As measured, Dy (polycrystal, 573.2 K) is found to have a resistivity of 124 μΩ cm.